{"formula": "CsI (at 589.3 nm)", "source": "measured", "refractive index": 1.8}
{"formula": "CaFeSi2O6 (at 589 nm, hedenbergite, least principal value)", "source": "measured", "refractive index": 1.7}
{"formula": "Zn4Si2O7(OH)2(H2O) (at 589 nm, hemimorphite (calamine), middle principal value, 298 K)", "source": "measured", "refractive index": 1.6}
{"formula": "CoSi2 (Fm-3m, film, at 620 nm, fluorite, epitaxial MBE film)", "source": "measured", "refractive index": 2.8}
{"formula": "KHCO3 (P21/c, at 656.3 nm, kalicinite, greatest principal value)", "source": "measured", "refractive index": 1.6}
{"formula": "Al2O3 (sapphire, infrared material)", "source": "measured", "refractive index": 1.7}
{"formula": "NaYCO3F2 (at 589 nm, least principal value)", "source": "measured", "refractive index": 1.5}
{"formula": "As2S3 (amorphous, zero-frequency limit, electronic part only, 298 K)", "source": "measured", "refractive index": 2.4}